| composition | formation enthalpy [kJ/mol], lab-measured |
|---|---|
| TiAl3 (from fcc Al and alpha-Ti) | -145 |